compound & method & Néel temperature [K] \\
\hline
La2CuO4 (orthorhombic, approximate) & experiment & 310 \\
TiFe2 & experiment & 280 \\
ErMnO3 (Pnma, orthorhombic perovskite, approximate; incommensurate to paramagnetic transition) & experiment & 40 \\
YCrO3 (perovskite) & experiment & 140 \\
Li0.01Mn0.99Se (Fm-3m, NaCl type) & experiment & 127 \\
Rb3CoCl5 (tetragonal) & experiment & 1.1 \\
Li2IrO3 (β, noncollinear or incommensurate order) & experiment & 38 \\
MnTe0.5Se0.5 (Fm-3m, NaCl type) & experiment & 248 \\
FeCl2 (hexagonal layered) & experiment & 24 \\
FeO (nearly stoichiometric FexO, x 0.99 to 1.00) & experiment & 188 \\
LuVO3 (V sublattice ordering) & experiment & 97 \\
Cs2MnCl4 & experiment & 55 \\
ErPO4 (I41/amd, zircon) & experiment & 0.1 \\
NdBa2Cu2NbO8 (Nd sublattice, for Nd) & experiment & 1.7 \\
TbMnO3 (perovskite, Mn ordering, incommensurate sinusoidal) & experiment & 41 \\
TlMnF4(H2O) (powder) & experiment & 8.1 \\